## Fe75B10Si15 (amorphous)
Experimental results
spin-wave stiffness: 220 meV Å²

## Fe (α)
Experimental results
spin-wave stiffness: 281 meV Å²

## Fe40Ni40B20 (amorphous, film, sputtered, from high-field paraeffect)
Experimental results
spin-wave stiffness: 151 meV Å²

## Ni (fcc)
Experimental results
spin-wave stiffness: 550 meV Å²